- LuB66 (cubic, theoretical density): density (measured) 2.76 g/cm³
- B (t'-B52): density (measured) 2.493 g/cm³
- ZrSiO4 (I41/amd, zircon, typical value, natural undamaged (high) zircon): density (measured) 4.7 g/cm³
- SrSO3 (orthorhombic): density (measured) 3.9 g/cm³
- BaPo (Fm-3m, halite type): density (measured) 6.3 g/cm³
- Ca2P2O7(H2O)2 (P-1, triclinic): density (measured) 2.51 g/cm³
- ZnS (sphalerite, specific gravity): density (measured) 4 g/cm³
- TiO2 (rutile, synthetic): density (measured) 4.25 g/cm³